TiO2 (film, e-beam evaporated from TiO2 at 1.00 nm/s) | measured | refractive index 2.39
K2CrO4 (at 589 nm) | measured | refractive index 1.74
LiIO3 (at 530 nm, in the basal plane) | measured | refractive index 1.901
Li2SO4(H2O) (P21, at 589 nm, monoclinic, greatest principal value) | measured | refractive index 1.4882